Reported measurements

As measured, GeTe (2e+20 carriers per cm³, p-type, tunnelling) is found to have a temperature slope of the gap of -0.2 meV/K.